Laboratory data

By experiment, one obtains for Re a heat of fusion of 33.21 kJ/mol.
By experiment, one obtains for Ba a heat of fusion of 7.5 kJ/mol.
By experiment, one obtains for CaSiO3 (pseudowollastonite) a heat of fusion of 56.06 kJ/mol.
Measurements on P (white) yield a heat of fusion of 0.627 kJ/mol.
Measurements on BaF2 (cubic) yield a heat of fusion of 23.36 kJ/mol.
By experiment, one obtains for KBr a heat of fusion of 25.5 kJ/mol.
Measurements on KMg3AlSi3O10F2 (fluorphlogopite) yield a heat of fusion of 308.8 kJ/mol.
By experiment, one obtains for Sr(OH)2 a heat of fusion of 21.88 kJ/mol.
By experiment, one obtains for CrCl2 a heat of fusion of 31.4 kJ/mol.
Measurements on U yield a heat of fusion of 8.518 kJ/mol.
Measurements on AlI3 yield a heat of fusion of 15.9 kJ/mol.
By experiment, one obtains for ErI3 a heat of fusion of 41.9 kJ/mol.